Values from experiment

By experiment, one obtains for LiNbO3 (along a, 298 K) a longitudinal speed of sound of 6543 m/s.